Measured properties

NpNi2Ge2 (I4/mmm, ThCr2Si2 type) | measured | Néel temperature 27 K
Mn1.98Ga0.02O3 (lower of two transitions) | measured | Néel temperature 26 K